Values from experiment

TlSr2Ca2Cu3O9 (1223, sample 90% pure, oxygen content nominal) by measurement -> superconducting temperature 106 K
SmFeAsO0.85 (1111-type) by measurement -> superconducting temperature 55 K
YBa2Cu3O6.42 (midpoint, as quenched, Cu-O chains disordered, p = 0.064 per CuO2) by measurement -> superconducting temperature 23 K
LaRhSi2 (oC16 (CeNiSi2)) by measurement -> superconducting temperature 3.4 K
K2CuC60 (powder, nominal composition, from Cu2+ chloride) by measurement -> superconducting temperature 14 K
YB12 (Fm-3m, UB12 type) by measurement -> superconducting temperature 4.7 K
Y11.055Mo22.445Nb33.5Hf11Zr11Ti11 (Im-3m, bcc, arc-melted, nominal composition) by measurement -> superconducting temperature 4.7 K
Bi2Sr2CaCu2O8 (Bi-2212, highest reported, ideal formula) by measurement -> superconducting temperature 90 K
Am (vapour deposited sample) by measurement -> superconducting temperature 0.79 K
YBa2Cu2.79Al0.21O6.91 (tetragonal 1-2-3, onset) by measurement -> superconducting temperature 85 K
RbCs2C60 (fcc, ambient pressure) by measurement -> superconducting temperature 33 K
C8RbHg by measurement -> superconducting temperature 1.4 K
Tb1.2Mo6Se8 (R-3, Chevrel) by measurement -> superconducting temperature 5.7 K
TlBa2CaCu2O7 (Tl-1212) by measurement -> superconducting temperature 90 K
HgBa2Ca3Cu4O10 (maximum Tc, optimal doping) by measurement -> superconducting temperature 125 K
SnAl0.5Mo5S6 (Chevrel phase) by measurement -> superconducting temperature 14 K
Ta0.145Nb0.145Zr0.237Hf0.237Ti0.237 (Im-3m, bcc) by measurement -> superconducting temperature 4.3 K
ZrV2 (Laves phase, annealed at 1200 C and quenched) by measurement -> superconducting temperature 9.6 K
C (Fd-3m, film, 1.2e+21 carriers per cm³, diamond, heavily boron-doped, epitaxial on (100)) by measurement -> superconducting temperature 1.4 K
La80Ga20 (amorphous) by measurement -> superconducting temperature 4 K
DyNi2B2C by measurement -> superconducting temperature 6 K
HgBa2Ca2Cu3O8 (Hg1223) by measurement -> superconducting temperature 133 K
SiTi0.3V2.7 (Pm-3n, A15) by measurement -> superconducting temperature 11 K
Pu0.9Np0.1CoGa5 by measurement -> superconducting temperature 7.2 K